Laboratory data

According to lab measurements, Co61.6Gd8.9Mo14.0Ar15.5 (amorphous, film, uniaxial film anisotropy Ku, RF bias sputtered, 298 K) has a magnetic anisotropy constant of 0.0025 MJ/m³.